Experimental results

compound	elastic constant C11 (experimental) [GPa]
FeS2 (pyrite, 298 K)	381.8
Th (140 K)	77.2
PbMg0.2233Nb0.4467Ti0.33O3 (domain-engineered multidomain, (001) cut, macroscopic 4mm, 298 K)	115
Al (293 K)	106.9
C (Fd-3m, diamond)	1081
GaN (P63mc, wurtzite, 300 K)	377
Pd (280 K)	226.2
BaF2 (293 K)	90.7
Cs (Im-3m, bcc)	2.47
Y (P63/mmc, α, hcp, adiabatic, 300 K)	79.51
Ge (Fd-3m, diamond cubic, n-type, 45 ohm cm, 298 K)	128.5
H2O (ice, 200 K)	14.25
KI (300 K)	27.5
TmSe0.32Te0.68	97.4
Na (293 K)	7.4
Xe (solid, 160.5 K)	2.93